Laboratory data

compound, source, Vickers hardness [GPa]
"Cu9Al4 (polycrystal, γ, 49 N load)", measured, 4.93